Values from experiment

Experiments find that FeNi3 (ordered cubic) has a Curie temperature of 615 °C.

Experiment gives Co0.4Zn0.6Fe2O4 (Fd-3m, powder, spinel, M-T curve in 0.05 T) a Curie temperature of 127 °C.

Experiment gives MnP (approximate, from permeability drop) a Curie temperature of 18 °C.

Experiments find that Ni (Fm-3m, fcc, about 99.8% pure, vacuum-melted) has a Curie temperature of 360 °C.

Experiment gives Ho a Curie temperature of -253 °C.

Experiment gives Ni49.2Mn29.6Ga21.3 a Curie temperature of 94 °C.

Experiment gives Fe (technically pure iron, <0.01 C) a Curie temperature of 768 °C.

Experiment gives Fe7S8 (monoclinic 4C pyrrhotite) a Curie temperature of 315 °C.

Experiments find that Ni0.912Si0.088 has a Curie temperature of 19 °C.

Experiments find that Fe2O3 (powder, γ, inverse spinel on a tetragonal superlattice) has a Curie temperature of 590 °C.

Experiments find that SrMn2Fe16O27 (P63/mmc, W-type hexaferrite) has a Curie temperature of 430 °C.

Experiment gives Mg1.2Fe1.6Ti0.2O4 (Fd-3m, polycrystal, spinel, quenched from 900 C) a Curie temperature of 174 °C.

Experiment gives PtCo (77 wt% Pt, 23 wt% Co) a Curie temperature of 480 °C.

Experiment gives Mn4N (cubic) a Curie temperature of 470 °C.

Experiments find that MnBi (P63/mmc, low-temperature phase, coincides with structural transition on heating) has a Curie temperature of 355 °C.

Experiment gives Fe0.942Si0.058 (3Si-Fe wt%) a Curie temperature of 730 °C.

Experiment gives MnGa (film, η) a Curie temperature of 290 °C.

Experiments find that MgFe2O4 (Fd-3m, ceramic, spinel, slowly cooled from 1200 C) has a Curie temperature of 380 °C.

Experiments find that Fe0.76N0.24 (ε, approximate composition, maximum versus N content) has a Curie temperature of 294 °C.

Experiments find that Fe0.938Si0.062 (grain-oriented, 3.20% Si by weight) has a Curie temperature of 740 °C.

Experiments find that CuFe2O4 (spinel, quenched) has a Curie temperature of 455 °C.

Experiments find that Fe (heat capacity maximum) has a Curie temperature of 768 °C.

Experiment gives Fe0.717Al0.283 a Curie temperature of 400 °C.

Experiment gives Fe (α, 99.99% pure) a Curie temperature of 755 °C.

Experiment gives Fe2O3 (powder, γ, cubic) a Curie temperature of 590 °C.

Experiment gives Fe0.938Si0.062 (Fe-3.2 wt% Si, grain-oriented) a Curie temperature of 745 °C.

Experiments find that Fe75Al25 (Fm-3m, D03, approximate, annealed 48 h at 475 C) has a Curie temperature of 500 °C.

Experiments find that Pr0.3Tb0.7Fe1.8Mn0.1 (Fd-3m, polycrystal, MgCu2 type Laves, melt-spun ribbon, annealed at 500 C) has a Curie temperature of 366 °C.

Experiments find that Ni0.776Fe0.224 (78.5 wt% Ni permalloy) has a Curie temperature of 600 °C.

Experiments find that SrFe12O19 (commercial oriented magnet) has a Curie temperature of 450 °C.

Experiments find that Fe0.858S (pyrrhotite, natural, unshocked, 0.13 at.% Ni) has a Curie temperature of 320 °C.

Experiments find that Mg0.5Zn0.5Fe2O4 (ceramic) has a Curie temperature of 120 °C.